[lab-measured] Ni0.6Zn0.4Fe2O4: saturation moment per atom = 0.7 μB
[lab-measured] Dy6Mn23: saturation moment per atom = 1.78 μB